Values from experiment

In the laboratory, Cu47.5Zr47.5Al5 (amorphous, bulk metallic glass) shows a Young's modulus of 87 GPa. In the laboratory, Ag (polycrystal, fcc, 298 K) shows a Young's modulus of 74.4 GPa. In the laboratory, W (metal wire or fibre, along its axis) shows a Young's modulus of 410 GPa. In the laboratory, HfN (cubic, 298 K) shows a Young's modulus of 380 GPa. In the laboratory, TiB2 shows a Young's modulus of 514 GPa. According to lab measurements, U (polycrystal, cast uranium) has a Young's modulus of 172 GPa. In the laboratory, Mg (hcp) shows a Young's modulus of 45.5 GPa. In the laboratory, V (cubic, 298 K) shows a Young's modulus of 129.11 GPa. According to lab measurements, Ti (indentation modulus on pyramidal plane) has a Young's modulus of 124 GPa. According to lab measurements, TiO2 (ceramic, titania) has a Young's modulus of 280 GPa. In the laboratory, SiC (ceramic, hot-pressed, > 99% SiC) shows a Young's modulus of 420 GPa. In the laboratory, Cr3C2 (ceramic, self-bonded sintered compact, 298 K) shows a Young's modulus of 386 GPa. In the laboratory, Al2O3 (ceramic, averaged over window operating temperatures) shows a Young's modulus of 370 GPa. According to lab measurements, Si (finite-element analysis of load-displacement data, 573 K) has a Young's modulus of 129 GPa. In the laboratory, TiN (film, typical coating value) shows a Young's modulus of 500 GPa. According to lab measurements, Bi has a Young's modulus of 31.71 GPa.